Measured properties

| compound | ordered moment [μB], lab-measured |
|---|---|
| PrSn3 (Pm-3m, Cu3Au type, for Pr) | 2.65 |
| YBa2Cu3O6 (low temperature, approximate, derived using K2CuF4 form factor, for Cu) | 0.64 |
| CuSeO4 (Pnma, for Cu, 7.2 K) | 0.9 |
| FeRh (Pm-3m, CsCl type, ferromagnetic phase, above transition, for Rh) | 0.9 |
| NpC (for Np) | 2.1 |
| MnTe (for Mn) | 5 |
| FeCl2 (rhombohedral, for Fe) | 4.5 |
| La2CuO3.97 (Cmce, powder, orthorhombic (Cmca), approximate, low temperature, moments along c, for Cu) | 0.4 |
| Nd2Fe13SiBH2.8 (P42/mnm, 4g site, for Nd, 2 K) | 2.8 |
| CeRhSi3 (I4mm, BaNiSn3 type, staggered moment of incommensurate longitudinal spin-density wave, for Ce) | 0.13 |
| Cs3CoCl5 (tetragonal, for Co) | 3.2 |
| Tm (hexagonal, for Tm) | 7 |
| ErRh4B4 (ferromagnetically ordered component, for Er, in the basal plane) | 5.6 |
| Fe0.257Ni0.743 (for Fe) | 2.91 |
| CuBrLaNb2O7 (for Cu) | 0.6 |
| FeO(OH) (Pnma, α (goethite), for Fe) | 4 |